Values from experiment

composition	refractive index (experimental)
Fe2(SO4)3(H2O)10 (at 589 nm, quenstedtite, middle principal value)	1.566
Si (Fd-3m, at 600 nm, diamond)	3.94
LaF3 (film, at 550 nm, substrate at 30 C)	1.55
CsCl (at 589 nm, 8-coordinate polymorph)	1.642